Laboratory data

NbBe12 (mean, 80-1200 F, 300 to 922 K) | measured | linear thermal expansion coefficient 14 10⁻⁶/K